Q: What electron mobility has been measured for SiC (P63mc, 4H, 298 K)?
A: 1200 cm²/(V s).

Task: give the experimental result for In2O3 (film, 2.2e+20 carriers per cm³, Zr-doped, 2.4 at.% Zr).
Answer: electron mobility 76 cm²/(V s)

Task: give the experimental result for PbS (300 K).
Answer: electron mobility 550 cm²/(V s)

Task: give the experimental result for InP (film, undoped, MOVPE, 300 K carrier density 1e14, 77 K).
Answer: electron mobility 156000 cm²/(V s)

Q: What electron mobility has been measured for GaAs (bulk)?
A: 8000 cm²/(V s).

Q: What electron mobility has been measured for GaP (F-43m, 2e+17 carriers per cm³, zincblende, n-type, 298 K)?
A: 130 cm²/(V s).

Task: give the experimental result for Sn (Fd-3m, α, diamond, typical moderately doped material, 300 K).
Answer: electron mobility 2500 cm²/(V s)

Task: give the experimental result for Mg2Sn (300 K).
Answer: electron mobility 210 cm²/(V s)

Task: give the experimental result for Ne (solid, zero-field limit, drift, 24 K).
Answer: electron mobility 600 cm²/(V s)

Q: What electron mobility has been measured for GaAs (film, 3.6e+18 carriers per cm³, n-type, S-doped, as grown, Hall, 300 K)?
A: 1470 cm²/(V s).

Task: give the experimental result for Si (undoped, low field, 298 K).
Answer: electron mobility 1420 cm²/(V s)

Task: give the experimental result for InSb.
Answer: electron mobility 85000 cm²/(V s)

Task: give the experimental result for SiC (4H).
Answer: electron mobility 1000 cm²/(V s)

Q: What electron mobility has been measured for SnO2 (film, 3.9e+14 carriers per cm³, RF sputtered at 100 C, Ar:O2 = 5:5, Hall)?
A: 5.2 cm²/(V s).

Task: give the experimental result for Al0.10Ga0.90N (film, 8.8e+18 carriers per cm³, Si-doped, 0.1 um thick, 298 K).
Answer: electron mobility 110 cm²/(V s)